Reported measurements

formula	Vickers hardness (measured) [kgf/mm²]
Mo (annealed, HV 10)	155
Na0.3CrS2(H2O) (schöllhornite, 15 g load)	80
MoSi2 (I4/mmm, polycrystal, C11b)	899
Ni0.81Fe0.19 (film, electroplated Permalloy)	120
TiB (load 0.05 kgf)	2800
Fe2O3 (R-3c, hematite, natural mineral, uncorrected)	880
Sc (P63/mmc, (10-10) face, α, hcp)	36
HfC (cubic, 50 kg load)	2600
Mg24Dy5 (second-phase crystals in Mg alloy, 623 K)	90
FeSe2 (Pnnm, ferroselite, average, 25 g load)	897
Ag	30
Cu (unreinforced matrix sample)	64